{"formula": "Se (amorphous, 300 K)", "source": "measured", "thermal conductivity [W/(cm K)]": 0.0052}
{"formula": "SiC (alpha, 1073 K)", "source": "measured", "thermal conductivity [W/(cm K)]": 0.26}
{"formula": "Al6Si2O13 (mullite, specimen details and porosity not reported, 362.3 K)", "source": "measured", "thermal conductivity [W/(cm K)]": 0.03}
{"formula": "Si (n-type, float-zone, high purity, along [111], 1000 K)", "source": "measured", "thermal conductivity [W/(cm K)]": 0.31}
{"formula": "V (Im-3m, bcc, 295 K)", "source": "measured", "thermal conductivity [W/(cm K)]": 0.36}
{"formula": "CoSi (along [210], 973 K)", "source": "measured", "thermal conductivity [W/(cm K)]": 0.12}
{"formula": "Ti (P63/mmc, hcp, 323 K)", "source": "measured", "thermal conductivity [W/(cm K)]": 0.15}
{"formula": "Mg2Ge (298 K)", "source": "measured", "thermal conductivity [W/(cm K)]": 0.1}
{"formula": "BN (ceramic, hexagonal, hot-pressed, perpendicular to pressing direction, 323 K)", "source": "measured", "thermal conductivity [W/(cm K)]": 0.33}
{"formula": "Yb (Fm-3m, fcc, 298 K)", "source": "measured", "thermal conductivity [W/(cm K)]": 0.35}
{"formula": "LiF (at 273 or 293 K)", "source": "measured", "thermal conductivity [W/(cm K)]": 0.11}
{"formula": "Ge (solid at the melting point, 1233 K)", "source": "measured", "thermal conductivity [W/(cm K)]": 0.17}
{"formula": "ZrO2 (ceramic, 1273 K)", "source": "measured", "thermal conductivity [W/(cm K)]": 0.023}
{"formula": "Si (lattice part, 298 K)", "source": "measured", "thermal conductivity [W/(cm K)]": 1.4}
{"formula": "W (1600 K)", "source": "measured", "thermal conductivity [W/(cm K)]": 1.1}
{"formula": "Re (hcp, 293 K)", "source": "measured", "thermal conductivity [W/(cm K)]": 0.48}